According to lab measurements, MgCr2O4 (spinel) has a Néel temperature of 12.55 K. In the laboratory, CsMnCl3(H2O)2 shows a Néel temperature of 4.9 K. In the laboratory, FeTe shows a Néel temperature of 63 K. In the laboratory, LaMnO3 (Pnma, distorted perovskite, Pnma, A-type antiferromagnet) shows a Néel temperature of 139 K.